Laboratory data

compound & method & elastic constant C55 [GPa] \\
\hline
(NH4)2BeF4 (260 K) & experiment & 6.61 \\
HIO3 (293 K) & experiment & 21.9 \\
Na0.91Ca0.09Al1.09Si2.91O8 (plagioclase, twinned natural crystal, treated as monoclinic) & experiment & 30.3 \\
CaAl2Si2O8 (anorthite, treated as monoclinic, 298 K) & experiment & 40 \\
ZnO (P63mc, wurtzite, 298 K) & experiment & 44.8 \\
RbTiOPO4 & experiment & 40 \\
Mg2SiO4 (wadsleyite (β), 298 K) & experiment & 118 \\
BeAl2O4 (chrysoberyl, Cr-doped) & experiment & 152 \\
Al2SiO5 (sillimanite) & experiment & 80.7 \\
CdS (hexagonal, 298 K) & experiment & 14.58 \\
CoSO4(H2O)7 (monoclinic, monoclinic, unique axis along z) & experiment & 10.1 \\
NaNH4SeO4(H2O)2 (293 K) & experiment & 5.06 \\
Mg2SiO4 (forsterite (olivine), 298 K) & experiment & 81.3 \\
Mg2SiO4 (forsterite (olivine), 298 K) & experiment & 81.3 \\
MgSO4(H2O)7 (orthorhombic, 298 K) & experiment & 15.6 \\
(NH4)2BeF4 (230 K) & experiment & 6.31 \\
Mg1.86Fe0.14SiO4 (olivine, 298 K) & experiment & 78.1 \\
(NH4)2BeF4 (220 K) & experiment & 6.15 \\
Mg1.8Fe0.2SiO4 (olivine, 700 K) & experiment & 72.3 \\
MgSiO3 (perovskite, adiabatic, 298 K) & experiment & 186 \\
SiO2 (quartz, rotated AT-cut plate axes, not standard crystal axes) & experiment & 68.827 \\
AlN (P63mc, film, wurtzite, epitaxial, dc magnetron sputtered on (0001) Al2O3) & experiment & 118 \\
BaSO4 (barite, 308 K) & experiment & 27.16 \\
U (α, 293 K) & experiment & 73 \\